MgNb2O6 (niobite (columbite) type) | measured | unit cell a = 14.18 Å, b = 5.66 Å, c = 5.02 Å
Li2B4O7 (I41cd, diomignite, natural mineral) | measured | unit cell a = 9.47 Å, c = 10.279 Å
Mn2GeO4 (α, olivine type) | measured | unit cell c = 6.26 Å
NiS (β, hP4) | measured | unit cell a = 3.43 Å
(NH4)(VO)(PO4)(H2O) | measured | unit cell a = 6.776 Å, b = 4.915 Å, c = 8.454 Å
SmRh2 (Fd-3m, MgCu2 type, Rh-rich) | measured | unit cell a = 7.492 Å
PdO (P42/mmc, tetragonal, 293 K) | measured | unit cell a = 3.047 Å, c = 5.343 Å
Ga7Pd3 (Im-3m, Ir3Sn7 type) | measured | unit cell a = 8.76 Å
Mn3.944Zn0.056N0.986 (powder, perovskite type) | measured | unit cell a = 3.87 Å
CrEr2S4 (orthorhombic, cell with halved c) | measured | unit cell a = 12.46 Å, b = 12.46 Å, c = 3.74 Å
NaNbO3 (orthorhombic Pbcm) | measured | unit cell a = 5.507 Å, b = 5.569 Å, c = 15.524 Å
UO2.40 (tetragonal δ phase) | measured | unit cell a = 5.37 Å, c = 5.54 Å
CuO (monoclinic) | measured | unit cell a = 4.685 Å, b = 3.426 Å, c = 5.13 Å
Al2F2SiO4 (orthorhombic) | measured | unit cell a = 4.65 Å, b = 8.79 Å
LiNdP4O12 (monoclinic) | measured | unit cell a = 16.408 Å, b = 7.035 Å, c = 9.729 Å
Bi2O3 (P-421c, β) | measured | unit cell a = 7.741 Å, c = 5.634 Å
KB6 | measured | unit cell a = 4.232 Å
Ta5Ge3 (P63/mcm, D8_8) | measured | unit cell a = 7.6 Å, c = 5.24 Å
AgSCN | measured | unit cell a = 8.774 Å, b = 7.927 Å, c = 8.182 Å
FeS2 (pyrite) | measured | unit cell a = 5.418 Å
LaCoO3 (powder, rhombohedral perovskite, hexagonal axes) | measured | unit cell a = 5.444 Å, c = 13.097 Å
CeAs (Fm-3m, NaCl structure) | measured | unit cell a = 6.086 Å
NdPMo12O40(H2O)30 (Fd-3m, cubic, structure type B) | measured | unit cell a = 23.15 Å
Nb3Al (Pm-3n, A15) | measured | unit cell a = 5.186 Å
Al6P6O24(H2O)4 (powder, AlPO-H2 (AHT framework), monoclinic, unique axis c, gamma = 121.49 deg) | measured | unit cell a = 9.486 Å, b = 9.914 Å, c = 8.126 Å
Zr(HPO4)2(H2O) (α-ZrP, monoclinic layered) | measured | unit cell a = 9.076 Å
EuFBr (P4/nmm, matlockite type (PbFCl)) | measured | unit cell a = 4.216 Å, c = 7.304 Å
NaAlSi5O12(H2O)3 (mordenite) | measured | unit cell a = 18.13 Å, b = 20.49 Å, c = 7.52 Å
NdCo4B4 (298 K) | measured | unit cell c = 3.822 Å
YNiAl (P-62m, ZrNiAl type) | measured | unit cell a = 7.04 Å, c = 3.84 Å
Pb(Ni0.3333Sb0.6667)0.02(Zr0.54Ti0.46)0.98O3 (powder, tetragonal perovskite, calcined powder, coexisting rhombohedral phase) | measured | unit cell a = 4.043 Å, c = 4.113 Å
Bi1.6Pb0.4Sr2Ca2Cu3O10 (ceramic, (Bi,Pb)-2223, tetragonal, oxygen-deficient, O10-delta, 298 K) | measured | unit cell a = 5.394 Å, c = 37.14 Å